Laboratory data

formula & method & quadrupole splitting [mm/s] \\
\hline
AuBr3 (liquid helium temperature, for Au) & experiment & 1.5 \\
Pb0.5Fe3(SO4)2(OH)6 (jarosite, for Fe) & experiment & 1.15 \\
SnF4 (for Sn, 77 K) & experiment & 1.7 \\
LiFeNi3TeO8 (orthorhombic spinel-derived, tetrahedral A site, for Fe, 298 K) & experiment & 1.244 \\
FeOOH (Cmcm, lepidocrocite (γ), for Fe, 298 K) & experiment & 0.6 \\
Al64Cu23Fe13 (polycrystal, icosahedral quasicrystal, mean of distribution; annealed at 700 C, for Fe, 298 K) & experiment & 0.39 \\
TbMn6Sn5.46In0.54 (Sn-2e site, moments along c, zero within error, for Sn, 12 K) & experiment & 0.02 \\
Fe4Bi2O9 (powder, octahedral site, for Fe, 298 K) & experiment & 0.44 \\
CuFeO2 (temperature unspecified within 4.2-300 K, for Fe) & experiment & 0.66 \\
Fe(ClO4)2(H2O)6 (deuterated, for Fe, 100 K) & experiment & 3.48 \\
Na2Fe(CN)5NO(H2O)2 (light-induced metastable state MS2, for Fe) & experiment & 2.85 \\
AuSe (powder, α, Au(III) site, side-by-side doublet fit, for Au) & experiment & 3.19 \\
YbFe6Ge6 (P6/mmm, HfFe6Ge6 type, 170Yb, quoted as eQVzz, for Yb, 5 K) & experiment & 9.52 \\
FeS2 (marcasite, for Fe) & experiment & 0.5 \\
CaLaBa(Cu0.99Fe0.01)3O7 (P4/mmm, polycrystal, tetragonal, species A, Cu(1) square planar chain site, aged 12 years, for Fe, 298 K) & experiment & 1.66 \\
FeNb0.6W0.4O4 (Fe2+ doublet, for Fe, 77 K) & experiment & 2.61 \\